{"formula": "ZrMn2 (P63/mmc, C14)", "source": "experimental", "unit cell": "a = 5.03 Å"}
{"formula": "NbSe2 (P-6m2, 4Ha)", "source": "experimental", "unit cell": "a = 3.44 Å, c = 25.24 Å"}
{"formula": "Sm2Pt2O7 (Fd-3m, powder, pyrochlore)", "source": "experimental", "unit cell": "a = 10.31 Å"}
{"formula": "La10Si5.6Fe0.4O26.8 (P63/m, apatite)", "source": "experimental", "unit cell": "a = 9.729 Å, c = 7.208 Å"}
{"formula": "GaSe (hexagonal, c = 23.86 polytype)", "source": "experimental", "unit cell": "a = 3.74 Å, c = 23.86 Å"}
{"formula": "Ba2SiO4 (orthorhombic)", "source": "experimental", "unit cell": "c = 7.508 Å"}
{"formula": "Ti2.11Si0.89Ru5B2 (P4/mbm, 298 K)", "source": "experimental", "unit cell": "a = 9.108 Å, c = 2.952 Å"}
{"formula": "SrHI (P4/nmm, PbFCl type)", "source": "experimental", "unit cell": "a = 4.362 Å, c = 8.433 Å"}
{"formula": "Be(OH)2 (clinobehoite)", "source": "experimental", "unit cell": "a = 11.02 Å, b = 4.746 Å, c = 8.646 Å"}
{"formula": "PbFBr (P4/nmm, PbFCl type)", "source": "experimental", "unit cell": "a = 4.18 Å, c = 7.59 Å"}
{"formula": "Nd1.2Ba1.8Cu3O7.10 (tetragonal 1-2-3)", "source": "experimental", "unit cell": "a = 3.89 Å, c = 11.696 Å"}
{"formula": "Mn2TiO4 (P4322, α, tetragonal distorted spinel)", "source": "experimental", "unit cell": "c = 8.564 Å"}
{"formula": "SiO2 (high-tridymite, 493 K)", "source": "experimental", "unit cell": "a = 8.74 Å, b = 5.04 Å, c = 8.24 Å"}
{"formula": "CuEr3GeS7 (hexagonal)", "source": "experimental", "unit cell": "c = 5.784 Å"}
{"formula": "Sr10(PO4)6(OH)2 (P63/m, apatite)", "source": "experimental", "unit cell": "a = 9.745 Å, c = 7.265 Å"}
{"formula": "Al2O3 (χ, hexagonal)", "source": "experimental", "unit cell": "c = 13.44 Å"}
{"formula": "HfSm2S5 (orthorhombic)", "source": "experimental", "unit cell": "a = 11.434 Å, b = 7.272 Å, c = 7.896 Å"}
{"formula": "NH4MnCl3 (Pm-3m, powder, cubic perovskite)", "source": "experimental", "unit cell": "a = 5.057 Å"}
{"formula": "Cu2MnSnSe4 (tetragonal)", "source": "experimental", "unit cell": "c = 11.365 Å"}
{"formula": "AgAlSe2 (I-42d, chalcopyrite)", "source": "experimental", "unit cell": "a = 5.95 Å, c = 10.75 Å"}
{"formula": "PtAs2 (Pa-3, pyrite type)", "source": "experimental", "unit cell": "a = 5.967 Å"}
{"formula": "SrFe12O19 (P63/mmc, magnetoplumbite, along a)", "source": "experimental", "unit cell": "a = 5.876 Å"}
{"formula": "Mg3.5Al9Si1.5O20 (sapphirine 2M, natural crystal, P21/n setting)", "source": "experimental", "unit cell": "a = 9.783 Å"}
{"formula": "Th (Im-3m, β, bcc, high-temperature phase)", "source": "experimental", "unit cell": "a = 4.11 Å"}
{"formula": "Te8O10(PO4)4", "source": "experimental", "unit cell": "a = 20.076 Å, b = 4.65 Å, c = 11.22 Å"}
{"formula": "Gd3Sc1.6Ga3.4O12 (Ia-3d, garnet, melt-grown)", "source": "experimental", "unit cell": "a = 12.543 Å"}
{"formula": "HgSb4S8 (livingstonite)", "source": "experimental", "unit cell": "a = 21.465 Å"}
{"formula": "PuO2F2 (R-3m, UO2F2 type)", "source": "experimental", "unit cell": "a = 4.154 Å, c = 15.84 Å"}
{"formula": "ZrB2 (film, hexagonal, textured sputtered film, Zr-rich overall)", "source": "experimental", "unit cell": "c = 3.53 Å"}
{"formula": "Mn (α)", "source": "experimental", "unit cell": "a = 8.9 Å"}
{"formula": "Ag3AsS3 (xanthoconite, C2/c setting)", "source": "experimental", "unit cell": "a = 12.06 Å, b = 6.26 Å, c = 17.08 Å"}
{"formula": "Mn5(PO3OH)2(PO4)2(H2O)4 (huréaulite)", "source": "experimental", "unit cell": "a = 17.587 Å, b = 9.127 Å, c = 9.497 Å"}